Experimental results

InSb (F-43m, zincblende, to metallic beta-Sn structure (I4_1/amd), 300 K) | measured | transition pressure 22 kbar
SrMnO3 (4H, to 6H, at 850-1300 C, 1123 to 1573 K) | measured | transition pressure 50 kbar
NiF2 (P42/mnm, rutile, to orthorhombic CaCl2 type, continuous, approximate onset, hydrostatic) | measured | transition pressure 20 kbar
BeF2 (to high-pressure modification, 298 K) | measured | transition pressure 15.5 kbar
Te (194.65 K) | measured | transition pressure 40.3 kbar
Ce (α'' (body-centred monoclinic), to tetragonal phase) | measured | transition pressure 120 kbar
Mg0.75Ni0.25GeO3 (clinopyroxene, decomposes to germanate spinel + GeO2 rutile, 973 K) | measured | transition pressure 22 kbar
Ba (Im-3m, bcc, to hcp, 298 K) | measured | transition pressure 53.3 kbar
Si (beta-Sn, to simple hexagonal structure) | measured | transition pressure 130 kbar
SmS (Fm-3m, NaCl-type, semiconducting to metallic, NaCl-type structure retained, first-order) | measured | transition pressure 6.5 kbar
Ba (pressure calibration point, 298 K) | measured | transition pressure 55 kbar
Bi (III, to Bi V, increasing pressure, revised pressure scale) | measured | transition pressure 74 kbar